Q: What linear thermal expansion coefficient has been measured for LaGaO3 (orthorhombic)?
A: 9 10⁻⁶/K.

Task: give the experimental result for NH4H2PO4 (along c, 298 K).
Answer: linear thermal expansion coefficient 1.9 10⁻⁶/K